## U0.965Th0.035Be13 (upper of two transitions)
Measured results
superconducting temperature: 0.6 K

## Zn (nominal value)
Measured results
superconducting temperature: 0.85 K

## In0.07Tl0.93
Measured results
superconducting temperature: 2.8 K

## SrTiO3 (1e+20 carriers per cm³, reduced, oxygen-deficient, degenerate semiconductor)
Measured results
superconducting temperature: 0.38 K

## NbN (Fm-3m, B1)
Measured results
superconducting temperature: 16 K

## Ta3Rh (Pm-3n, A15, highest reported, composition may deviate from 3:1)
Measured results
superconducting temperature: 10 K

## Hf0.05Nb0.05Mo0.3Re0.3Ru0.3 (I-43m, α-Mn type)
Measured results
superconducting temperature: 5.2 K

## Ti78Nb20In1Sb1 (cold-worked wire, quenched from 950 C before final working)
Measured results
superconducting temperature: 7 K

## Nb21S8
Measured results
superconducting temperature: 3.7 K

## YBa2(Cu0.98Fe0.02)3O7 (transition midpoint)
Measured results
superconducting temperature: 86 K

## Nb3Ga (annealed)
Measured results
superconducting temperature: 16 K

## Nb3Ge (Pm-3n, A15, CVD sample, broad 3 K transition)
Measured results
superconducting temperature: 22 K

## YBa2Cu3O7 (oxygen-deficient)
Measured results
superconducting temperature: 92 K

## UPd2Al3 (hcp)
Measured results
superconducting temperature: 2 K

## YBa2Cu3O7 (film, 250 nm film on MgO)
Measured results
superconducting temperature: 87 K

## Pr2Ba4Cu7O14.5 (powder)
Measured results
superconducting temperature: 15 K